Values from experiment

Experiment gives Ca0.98Mn0.87Mg0.10SiO4 (glaucochroite, Pbnm setting, along b, 298 to 1073 K) a linear thermal expansion coefficient of 10 10⁻⁶/K.
Experiment gives La0.6Sr0.4Co0.2Fe0.8O3 (perovskite, oxygen-deficient (3-delta), includes chemical expansion, 303 to 1273 K) a linear thermal expansion coefficient of 18 10⁻⁶/K.